Laboratory data

| composition | unit cell, measured |
|---|---|
| NiAs3 (Im-3, chloanthite) | a = 8.28 Å |
| Nb3Ge (Pm-3n, β-W, arc-melted, annealed) | a = 5.174 Å |
| UPb (body-centred tetragonal) | a = 11.04 Å, c = 10.6 Å |
| Na8Ge4Te10 (monoclinic) | a = 14.128 Å, b = 12.938 Å, c = 15.028 Å |
| PtSn (hexagonal) | a = 4.111 Å, c = 5.439 Å |
| W2C (P63/mmc, L'3 type) | a = 2.99 Å, c = 4.72 Å |
| Ba2GeS4 (orthorhombic) | b = 6.89 Å |
| K2Nd2Ti3O10 (I4/mmm, Ruddlesden-Popper type) | a = 3.859 Å, c = 29.656 Å |
| Zn71Mg10Y19 ((Zn,Mg)4RE type, hexagonal) | a = 14.3 Å, c = 14.1 Å |
| CsAl(SO4)2(H2O)12 (alum) | a = 12.358 Å |
| Cr2O3 (R-3c, D5_1 type (corundum)) | a = 4.95 Å, c = 13.61 Å |
| Th2MnN3 (U2CrN3 type) | a = 3.792 Å, b = 3.548 Å, c = 12.832 Å |
| YbInAu (P-62m, powder, Fe2P type) | a = 7.708 Å, c = 4.027 Å |
| Mn5(SiO4)2(OH)2 (alleghanyite, natural, a-unique setting, alpha = 108.64 deg) | a = 4.85 Å, b = 10.72 Å, c = 8.275 Å |
| HBO2 (monoclinic β, P21/a setting) | b = 8.842 Å |
| DyTl (Pm-3m, CsCl type) | a = 3.743 Å |
| NbN (powder, cubic) | a = 4.385 Å |
| Co3Rb2(P2O7)2 | a = 13.25 Å, b = 7.248 Å, c = 7.213 Å |
| Nd (α, close-packed hexagonal) | a = 3.658 Å, c = 11.799 Å |
| Cd(CN)2 (P-43m, cubic) | a = 6.32 Å |
| Cu3In5Te9 | a = 8.78 Å, c = 18.66 Å |
| Pd3P (cementite type (D0_11), P-rich phase limit) | a = 5.98 Å, b = 7.44 Å, c = 5.164 Å |
| IrPS (pyrite-type derivative, 298 K) | a = 5.65 Å |
| MgCuAl2 (E1a, approximate composition) | a = 4 Å, b = 9.23 Å, c = 7.14 Å |